Reported measurements

Measurements on Ga2O3 (298 K) yield a heat capacity of 91.8 J/(mol K).
By experiment, one obtains for TaC (300 K) a heat capacity of 36.72 J/(mol K).
By experiment, one obtains for Mg (273 K) a heat capacity of 24.52 J/(mol K).
Measurements on KCl (300 K) yield a heat capacity of 51.4 J/(mol K).
By experiment, one obtains for P3N5 (monoclinic, 298.15 K) a heat capacity of 149 J/(mol K).
By experiment, one obtains for CaF2 (fluorite, 296.5 K) a heat capacity of 66.9 J/(mol K).
Measurements on SiO2 (amorphous, fused silica, 298 K) yield a heat capacity of 43.5 J/(mol K).
Measurements on Be (P63/mmc, hcp, 293 K) yield a heat capacity of 17 J/(mol K).
Measurements on Rh (Fm-3m, fcc, 298 K) yield a heat capacity of 25.1 J/(mol K).
By experiment, one obtains for PbF2 (alpha, 298.15 K) a heat capacity of 72.26 J/(mol K).
By experiment, one obtains for SiO2 (amorphous, 300 K) a heat capacity of 41.61 J/(mol K).
Measurements on C (P63/mmc, graphite, 298.15 K) yield a heat capacity of 8.536 J/(mol K).